Laboratory data

In the laboratory, Si (Fd-3m, diamond, transverse, 1.3 to 4.2 K) shows an electron mass of 0.19 m_e.
According to lab measurements, Ge (Fd-3m, diamond, transverse) has an electron mass of 0.0819 m_e.
In the laboratory, ZnSe shows an electron mass of 0.183 m_e.
According to lab measurements, SiC (P63mc, 4H, density-of-states) has an electron mass of 0.77 m_e.
According to lab measurements, InSb (density-of-states) has an electron mass of 0.015 m_e.
According to lab measurements, Hg0.85Cd0.15Te (2.3e+16 carriers per cm³, at Fermi level, degenerate n-type, 77 K) has an electron mass of 0.01 m_e.
According to lab measurements, Ge (cubic, longitudinal) has an electron mass of 1.64 m_e.
In the laboratory, Cd3(As0.7P0.3)2 (3e+18 carriers per cm³, density-of-states, at the Fermi level, not band bottom, 90 K) shows an electron mass of 0.062 m_e.
In the laboratory, Hg0.8Cd0.2Te (F-43m, zincblende, 77 K) shows an electron mass of 0.005 m_e.
In the laboratory, PbTe (transverse) shows an electron mass of 0.03 m_e.
According to lab measurements, Si (density-of-states, 300 K) has an electron mass of 1.062 m_e.
According to lab measurements, Si (transverse) has an electron mass of 0.198 m_e.
In the laboratory, AlAs (F-43m, zincblende) shows an electron mass of 0.79 m_e.
In the laboratory, GaAs (F-43m, zincblende, isotropic, Gamma minimum) shows an electron mass of 0.067 m_e.
According to lab measurements, GaAs (smallest effective mass) has an electron mass of 0.066 m_e.
In the laboratory, CdSe shows an electron mass of 0.11 m_e.
According to lab measurements, HgTe0.3Se0.7 (F-43m, polycrystal, 5.2e+17 carriers per cm³, zincblende, 77 K) has an electron mass of 0.034 m_e.
According to lab measurements, GaAs (F-43m, zincblende) has an electron mass of 0.06 m_e.
In the laboratory, GaSe (direct-gap conduction band minimum, in the basal plane) shows an electron mass of 0.17 m_e.
According to lab measurements, CdSe (apparent polaron cyclotron mass, H parallel c, photon energy 10.5 meV, in the basal plane, 21 K) has an electron mass of 0.127 m_e.
In the laboratory, InGaZnO4 (amorphous, film, carrier density above 1e19 cm-3) shows an electron mass of 0.34 m_e.
According to lab measurements, Bi2Te3 (film, cyclotron mass, undoped film, fields up to 10 T, in the basal plane) has an electron mass of 0.1 m_e.
According to lab measurements, PbTe (from low-temperature measurements, transverse) has an electron mass of 0.024 m_e.
In the laboratory, Hg0.807Cd0.193Te (3.5e+15 carriers per cm³, at Fermi level, degenerate n-type, 77 K) shows an electron mass of 0.0085 m_e.
In the laboratory, Ge (5.2e+19 carriers per cm³, conductivity (optical) mass from free-carrier susceptibility, heavily doped n-type) shows an electron mass of 0.26 m_e.
In the laboratory, CdS (300 K) shows an electron mass of 0.2 m_e.
In the laboratory, InP (F-43m, zincblende, conductivity, 77 K) shows an electron mass of 0.077 m_e.
According to lab measurements, PbTe (conductivity (electric-susceptibility) mass, doped samples, 300 K) has an electron mass of 0.1 m_e.
According to lab measurements, SiC (4H, density-of-states, one valley) has an electron mass of 0.37 m_e.
According to lab measurements, Ge (longitudinal) has an electron mass of 1.57 m_e.
According to lab measurements, Ge (9.5e+17 carriers per cm³, n-type, Sb-doped, cyclotron mass at Fermi level, transverse, 1.6 to 35 K) has an electron mass of 0.077 m_e.
In the laboratory, GaAs (F-43m, zincblende, Gamma valley, 300 K) shows an electron mass of 0.0632 m_e.